What is the energy gap of UPd2Al3? It has none, as it is a metal.

Titanium aluminide (TiAl) has an energy gap of 0 eV. It is a metal.